Values from experiment

CrN (distorted cubic) | experimental | magnetic order antiferromagnetic
CeRhIn5 (ambient pressure) | experimental | magnetic order antiferromagnetic